composition	unit cell (measured)
Sr2IrO4 (I41/acd, polycrystal, 298 K)	a = 5.5 Å, c = 25.78 Å
Yb2(SO4)3(H2O)8 (monoclinic)	a = 13.41 Å, b = 6.65 Å, c = 18.1 Å
U (α, 298 K)	a = 2.85 Å, b = 5.87 Å, c = 4.96 Å
PrOF (Fm-3m, fluorite type)	a = 5.64 Å
Zr4Ni2N (Fd-3m, eta (filled Ti2Ni type))	a = 12.17 Å
S (α (orthorhombic), 298 K)	a = 10.41 Å, c = 24.37 Å
NH4I (CsCl type)	a = 4.38 Å
Zr (P6/mmm, ω, metastable, retained after high pressure, 298 K)	a = 5.04 Å, c = 3.11 Å
La2(MoO4)3 (La2(MoO4)3 type)	a = 5.36 Å, c = 11.86 Å
Na2OsF6 (powder, α, hexagonal)	a = 9.36 Å, c = 5.11 Å
Cu2BaSnSe4 (orthorhombic)	a = 11.12 Å
Mg(H2O)6SiF6 (S6_1)	a = 9.52 Å, c = 9.84 Å
Mo2O5(OH) (orthorhombic, 293 K)	a = 3.89 Å, b = 14.08 Å, c = 3.73 Å
Y3ReO8 (β, P21/a setting with c as unique axis)	a = 14.39 Å, b = 7.2 Å, c = 6.04 Å
CaAl2Si2O8 (anorthite)	a = 8.17 Å, b = 12.88 Å, c = 14.16 Å
Sn (Fd-3m, α, diamond, 298 K)	a = 6.49 Å
Mg0.985Mn0.015 (P63/mmc, hcp (A3))	a = 3.21 Å, c = 5.2 Å
U2Ni2Sn (P4/mbm, powder, Mo2FeB2 type)	a = 7.24 Å, c = 3.64 Å
Al2(PO4)(OH)3 (augelite)	a = 13.12 Å, b = 7.99 Å, c = 5.07 Å
PuGe2 (I41/amd, ThSi2 type, Ge-rich)	a = 4.1 Å, c = 13.81 Å
Mo2N (Pm-3m, Fe4N type)	a = 4.16 Å
NbAl3 (I4/mmm, TiAl3 type (D0_22), face-centred F4/mmm cell)	a = 5.43 Å, c = 8.58 Å
BaAl2O4 (P6322, hexagonal P6_322)	a = 5.22 Å, c = 8.79 Å
La2HfSe5 (orthorhombic)	a = 11.92 Å, b = 7.68 Å, c = 8.52 Å